Reported measurements

Task: give the experimental result for U0.8Pu0.2O2 (298 K).
Answer: linear thermal expansion coefficient 9.4 10⁻⁶/K